formula & method & cohesive energy [kJ/mol] \\
\hline
W (bcc, heat of sublimation at 298 K, 298.13 K) & experiment & 859.8 \\
Ho (sublimation enthalpy at 25 C, 298 K) & experiment & 300.8 \\